Measured properties

When BaZrO3 (cubic perovskite) is measured, the unit cell is a = 4.193 Å.

When Li0.67TaS2 (powder, α (2s-derived), alkali content x approximately 2/3) is measured, the unit cell is c = 12.89 Å.

When Pm2O3 (monoclinic) is measured, the unit cell is a = 14.25 Å, b = 3.66 Å, c = 8.93 Å.

When PrGaO3 (orthorhombic perovskite-like) is measured, the unit cell is a = 5.458 Å, b = 5.49 Å, c = 7.733 Å.

When OsB1.6 (W2B5 type, approximate composition) is measured, the unit cell is a = 2.91 Å, c = 12.91 Å.

When Si (Ia-3, dense form, cubic) is measured, the unit cell is a = 6.64 Å.

When CrO3 (oC16) is measured, the unit cell is a = 5.74 Å.

Researchers measured C (P63/mmc, hexagonal diamond, quenched sample) and found that its unit cell is a = 2.52 Å.